Reported measurements

composition	linear thermal expansion coefficient (experimental) [10⁻⁶/K]
SiO2 (tridymite, mean over range including displacive transitions, 293 to 473 K)	25
Si3N4 (ceramic, approximate, typical ceramic with sintering aids)	3